Values from experiment

Al (film, initial heat, low coverage, evaporated film, for O2) | measured | heat of adsorption 211 kcal/mol
Pt (van der Waals adsorption, for N2, 77 to 193 K) | measured | heat of adsorption 5.5 kcal/mol